Experimental results

## Ga13K3 (oC128)
Measured results
unit cell: a = 6.441 Å, b = 16.143 Å, c = 28.404 Å

## LiTaO3 (R3c, 298 K)
Measured results
unit cell: a = 5.143 Å

## CaCl2
Measured results
unit cell: a = 6.25 Å, b = 6.44 Å, c = 4.21 Å

## TiNi (martensite, monoclinic, 50 at.% Ni; unique axis c, gamma 96.8 deg)
Measured results
unit cell: a = 2.889 Å, b = 4.622 Å, c = 4.12 Å

## Nb2PdS5 (polycrystal, 298 K)
Measured results
unit cell: a = 12.134 Å, b = 3.277 Å, c = 15.023 Å

## Al2SiO5 (kyanite, 298 K)
Measured results
unit cell: c = 5.572 Å

## PrCo4B4 (P42/n, 298 K)
Measured results
unit cell: a = 7.085 Å, c = 3.815 Å

## Ge (Fd-3m, diamond cubic, 293 K)
Measured results
unit cell: a = 5.656 Å

## Am3Te4 (I-43d, Th3P4 type)
Measured results
unit cell: a = 9.39 Å

## SnS2 (P-3m1, CdI2 type (C6))
Measured results
unit cell: c = 5.901 Å

## LuCl3 (AlCl3 type, 298 K)
Measured results
unit cell: a = 6.72 Å, b = 11.6 Å, c = 6.39 Å

## LaGaO3 (rhombohedral, hexagonal cell, 1173 K)
Measured results
unit cell: a = 5.579 Å, c = 13.54 Å

## BiFe0.98Mn0.02O3 (film, Pnma, on 120 nm Sr2Bi4Ti5O18 buffer, minority phase with R3c)
Measured results
unit cell: a = 5.614 Å, b = 15.714 Å, c = 11.115 Å

## Cr2Ho2C3
Measured results
unit cell: a = 10.47 Å, b = 3.365 Å, c = 5.54 Å

## NaNbO3 (polar orthorhombic, P21ma, 298 K)
Measured results
unit cell: a = 5.571 Å, b = 7.766 Å, c = 5.513 Å

## K2CuCl4(H2O)2 (H4_1)
Measured results
unit cell: a = 7.47 Å, c = 7.9 Å

## Tl (P63/mmc, α, A3)
Measured results
unit cell: a = 3.457 Å, c = 5.525 Å

## LaS2 (LaS2 type, cubic)
Measured results
unit cell: a = 8.2 Å

## Ce (Fm-3m, α, fcc, 93 K)
Measured results
unit cell: a = 4.84 Å

## Ag6GeS4Cl2 (orthorhombic)
Measured results
unit cell: a = 6.43 Å, b = 7.61 Å, c = 22.66 Å

## Ni10P3Sn (as-cast multiphase sample)
Measured results
unit cell: c = 9.64 Å

## CsTm(SO4)2 (monoclinic, B2 setting, unique axis c)
Measured results
unit cell: a = 9.377 Å, b = 7.703 Å, c = 5.287 Å

## Gd3Fe28Cr1 (Nd3(Fe,Ti)29 type)
Measured results
unit cell: a = 10.604 Å, b = 8.515 Å, c = 9.686 Å

## ZnS (hexagonal, long-period hexagonal cell, reference card)
Measured results
unit cell: a = 3.822 Å, c = 24.961 Å

## Xe (Fm-3m, fcc, 75 K)
Measured results
unit cell: a = 6.202 Å

## Cr4B (Mn4B type)
Measured results
unit cell: a = 4.26 Å, b = 7.38 Å, c = 14.71 Å

## Al (Fm-3m, fcc, 99.5% purity)
Measured results
unit cell: a = 4.05 Å

## YCo2B2 (I4/mmm, 298 K)
Measured results
unit cell: a = 3.561 Å

## Mn2O3(OH) (groutellite)
Measured results
unit cell: a = 4.7 Å, b = 9.531 Å, c = 2.864 Å

## Na (P63/mmc, hcp)
Measured results
unit cell: a = 3.77 Å, c = 6.15 Å

## GaSb (F-43m, zincblende, 300 K)
Measured results
unit cell: a = 6.09 Å

## Ba2Al4Si6O20(H2O)8 (edingtonite, orthorhombic)
Measured results
unit cell: a = 9.55 Å, b = 9.67 Å, c = 6.52 Å